## GaP (film, undoped n-type epitaxial layer, 5e15 to 1e16 electrons per cm3, Hall, 298 K)
Lab-measured results
electron mobility: 120 cm²/(V s)

## Hg0.776Cd0.224Te (6e+13 carriers per cm³, n-type, 77 K)
Lab-measured results
electron mobility: 120000 cm²/(V s)

## ZnSiAs2 (1e+09 carriers per cm³, 298 K)
Lab-measured results
electron mobility: 40 cm²/(V s)

## ZnO (film, 1.5e+21 carriers per cm³, Al-doped, degenerate n-type)
Lab-measured results
electron mobility: 49 cm²/(V s)

## ZnS (hexagonal, 300 K)
Lab-measured results
electron mobility: 120 cm²/(V s)

## ZnO (P63mc, wurtzite, Hall, 300 K)
Lab-measured results
electron mobility: 200 cm²/(V s)

## GaN (film, n-type, Mg-implanted 60 keV 1e15 cm-2, annealed 1250 C, residual implantation damage, in the basal plane, Hall)
Lab-measured results
electron mobility: 71 cm²/(V s)

## SiC (4H, high purity, low field, approximate, along c, 298 K)
Lab-measured results
electron mobility: 1200 cm²/(V s)

## ZnSe (cubic, 298 K)
Lab-measured results
electron mobility: 530 cm²/(V s)

## PbS (high purity, lattice-scattering limited, 300 K)
Lab-measured results
electron mobility: 575 cm²/(V s)

## Si (film, 2.8e+19 carriers per cm³, P-doped plasma-CVD, annealed at 600 C, 340 nm thick, vacancy-rich, Hall, 298 K)
Lab-measured results
electron mobility: 57.43 cm²/(V s)

## C (2.2e+18 carriers per cm³, graphite, majority carriers, natural single crystal, in the basal plane, 77 K)
Lab-measured results
electron mobility: 63800 cm²/(V s)

## Bi2Te3 (trigonal)
Lab-measured results
electron mobility: 1140 cm²/(V s)

## TiS2 (P-3m1, 9e+20 carriers per cm³, C6 (CdI2 type), n-type, slightly Ti-rich, in the basal plane, Hall, 298 K)
Lab-measured results
electron mobility: 9.7 cm²/(V s)

## C (Fd-3m, film, diamond, n-type, P-doped 7e16 cm-3, {111} homoepitaxial CVD film, Hall, 298 K)
Lab-measured results
electron mobility: 660 cm²/(V s)

## InP (4.5e+16 carriers per cm³, n-type, 293 K)
Lab-measured results
electron mobility: 2920 cm²/(V s)